{"formula": "Kr (Fm-3m, fcc, adiabatic, 0 K)", "source": "experimental", "bulk modulus [GPa]": 3.5}
{"formula": "KCl (from single-crystal elastic constants, 295 K)", "source": "experimental", "bulk modulus [GPa]": 18}
{"formula": "AgBr (195 K)", "source": "experimental", "bulk modulus [GPa]": 42}
{"formula": "CoSb3 (powder)", "source": "experimental", "bulk modulus [GPa]": 84}